{"formula": "LaAlO3 (rhombohedral perovskite, approximate value)", "source": "experimental", "linear thermal expansion coefficient [10⁻⁶/K]": 9}
{"formula": "Fe0.9018Al0.0982 (5 wt% Al, well-annealed, provisional value, 293 K)", "source": "experimental", "linear thermal expansion coefficient [10⁻⁶/K]": 10.1}
{"formula": "GaAs (mean coefficient)", "source": "experimental", "linear thermal expansion coefficient [10⁻⁶/K]": 6.4}
{"formula": "TlAlSiO4 (powder, ABW, Pc21n axis setting, along c, 298 to 1273 K)", "source": "experimental", "linear thermal expansion coefficient [10⁻⁶/K]": 52.4}
{"formula": "VOCl (FeOCl type, along c, 78 to 300 K)", "source": "experimental", "linear thermal expansion coefficient [10⁻⁶/K]": 13.5}
{"formula": "SiO2 (α-quartz, mean over range, along c, 273 to 673 K)", "source": "experimental", "linear thermal expansion coefficient [10⁻⁶/K]": 10.5}
{"formula": "TiN (293 to 2973 K)", "source": "experimental", "linear thermal expansion coefficient [10⁻⁶/K]": 9.6}
{"formula": "Al2O3 (in the basal plane, 273 to 1400 K)", "source": "experimental", "linear thermal expansion coefficient [10⁻⁶/K]": 7.96}
{"formula": "K (bcc, 293 K)", "source": "experimental", "linear thermal expansion coefficient [10⁻⁶/K]": 83}
{"formula": "WC (298 K)", "source": "experimental", "linear thermal expansion coefficient [10⁻⁶/K]": 5.5}
{"formula": "Si (500 K)", "source": "experimental", "linear thermal expansion coefficient [10⁻⁶/K]": 3.59}
{"formula": "Gd2O3 (303 to 1113 K)", "source": "experimental", "linear thermal expansion coefficient [10⁻⁶/K]": 10}
{"formula": "CaWO4 (I41/a, scheelite, along a, 293 to 1293 K)", "source": "experimental", "linear thermal expansion coefficient [10⁻⁶/K]": 13.7}
{"formula": "CoSb (100 K)", "source": "experimental", "linear thermal expansion coefficient [10⁻⁶/K]": 8.3}
{"formula": "SiC (hexagonal)", "source": "experimental", "linear thermal expansion coefficient [10⁻⁶/K]": 4.4}
{"formula": "U (α, mean over α stability range, along c)", "source": "experimental", "linear thermal expansion coefficient [10⁻⁶/K]": 31.3}
{"formula": "Al6Si2O13 (mullite, fused mullite, along a)", "source": "experimental", "linear thermal expansion coefficient [10⁻⁶/K]": 4.1}
{"formula": "Al2O3 (ceramic, 99% alumina ceramic, 298 to 773 K)", "source": "experimental", "linear thermal expansion coefficient [10⁻⁶/K]": 7.5}
{"formula": "KH2PO4 (mean from transition temperature to 25 C, along a, 123 to 298 K)", "source": "experimental", "linear thermal expansion coefficient [10⁻⁶/K]": 22}
{"formula": "WC (approximate)", "source": "experimental", "linear thermal expansion coefficient [10⁻⁶/K]": 5}
{"formula": "NaCl (Fm-3m, rock salt, 273 to 373 K)", "source": "experimental", "linear thermal expansion coefficient [10⁻⁶/K]": 40}
{"formula": "Sm (R-3m, α (Sm-type rhombohedral), along a, 297 K)", "source": "experimental", "linear thermal expansion coefficient [10⁻⁶/K]": 9.6}
{"formula": "MgAl2O4 (ceramic)", "source": "experimental", "linear thermal expansion coefficient [10⁻⁶/K]": 8}
{"formula": "LaNbO4 (C2/c, fergusonite, Mg-doped, 298 to 763 K)", "source": "experimental", "linear thermal expansion coefficient [10⁻⁶/K]": 12}
{"formula": "NbN (cubic, 293 to 1273 K)", "source": "experimental", "linear thermal expansion coefficient [10⁻⁶/K]": 10.1}
{"formula": "YBa2Cu3O7 (nominal oxygen content, along c, 298 to 1200 K)", "source": "experimental", "linear thermal expansion coefficient [10⁻⁶/K]": 15}
{"formula": "Cr (293 to 473 K)", "source": "experimental", "linear thermal expansion coefficient [10⁻⁶/K]": 6.1}
{"formula": "BeO (fibre)", "source": "experimental", "linear thermal expansion coefficient [10⁻⁶/K]": 5.8}
{"formula": "CrOCl (FeOCl type, along b, 78 to 300 K)", "source": "experimental", "linear thermal expansion coefficient [10⁻⁶/K]": 15}
{"formula": "Si (Fd-3m, polycrystal, diamond, 293 to 1273 K)", "source": "experimental", "linear thermal expansion coefficient [10⁻⁶/K]": 3.86}
{"formula": "C (P63/mmc, graphite, along c, 288 to 1073 K)", "source": "experimental", "linear thermal expansion coefficient [10⁻⁶/K]": 28.3}
{"formula": "La2Hf2O7", "source": "experimental", "linear thermal expansion coefficient [10⁻⁶/K]": 8.76}